For Ga2GeSnSe6, the bandgap is approximately 1.98 eV. Li3Ge3Se6 is a semiconductor whose bandgap is 2.08 eV. The valence and conduction bands of Cs2CdGe3Se8 are separated by 2.49 eV. Rb4GeP4Se12 is a semiconductor. Its bandgap is approximately 2.0 eV.